- Al2O3 (amorphous, film, anodic oxide, 298 K): static permittivity (measured) 9